{"formula": "Zn (298 K)", "source": "experimental", "Young's modulus [GPa]": 93}
{"formula": "SiC (ceramic, pressureless sintered, density 3163 kg/m3)", "source": "experimental", "Young's modulus [GPa]": 423}
{"formula": "BeO (ceramic, axial, c-axis textured extruded body, extrapolated to zero porosity, 295 K)", "source": "experimental", "Young's modulus [GPa]": 416}
{"formula": "Al2O3 (bulk form)", "source": "experimental", "Young's modulus [GPa]": 390}
{"formula": "FeSi2", "source": "experimental", "Young's modulus [GPa]": 205}
{"formula": "NbTiVZr (from compression stress-strain curve, 298 K)", "source": "experimental", "Young's modulus [GPa]": 80}
{"formula": "TiC (fcc)", "source": "experimental", "Young's modulus [GPa]": 450}
{"formula": "C (amorphous, glassy carbon)", "source": "experimental", "Young's modulus [GPa]": 25}